Experimental results

compound & method & unit cell \\
\hline
TiFeSi (ordered Fe2P-type superstructure, orthorhombic) & experiment & a = 6.997 Å, b = 10.83 Å, c = 6.287 Å \\
(NH4)2NaMnF6 (I4/mmm, tetragonal distorted elpasolite) & experiment & a = 5.915 Å, c = 8.74 Å \\
CdHo4S7 (Y5S7 type) & experiment & b = 3.81 Å \\
AmH2.34 (cubic, 300 K) & experiment & a = 5.341 Å \\